By experiment, one obtains for Ag2In2GeSe6 (acceptor, from extrinsic photoconductivity maximum, for cation vacancy) a defect level above the valence band of 0.5 eV.